{"formula": "BaTiO3 (ceramic, poled, thickness mode)", "source": "experimental", "piezoelectric coefficient d33 [pC/N]": 190}
{"formula": "K0.47Na0.53NbO3 (poled along [001]C, high-field effective value, along [001], 298 K)", "source": "experimental", "piezoelectric coefficient d33 [pC/N]": 401}
{"formula": "PbZr0.53Ti0.47O3 (ceramic, poled)", "source": "experimental", "piezoelectric coefficient d33 [pC/N]": 285}
{"formula": "Pb(Zn0.1Nb0.2Zr0.329Ti0.371)O3 (ceramic, perovskite, poled, 97% dense, 0.65 um grains, mixed rhombohedral and tetragonal)", "source": "experimental", "piezoelectric coefficient d33 [pC/N]": 380}
{"formula": "Bi4Ti3O12 (ceramic, W-doped, before 500 °C exposure, 298 K)", "source": "experimental", "piezoelectric coefficient d33 [pC/N]": 17}